Ti (P63/mmc, α) | measured | bulk plasmon energy 17.4 eV
Zn | measured | bulk plasmon energy 17.2 eV
Rb (solid, approximate peak position, at finite momentum transfer (0.18-0.90 per angstrom)) | measured | bulk plasmon energy 3.5 eV
MoS2 (all 18 valence electrons, q perpendicular to c, in the basal plane) | measured | bulk plasmon energy 23.4 eV